How wide is the band gap in TlInS₂? It's approximately 2.2 eV. E_g(NaIn₅S₈) = 2.4 eV.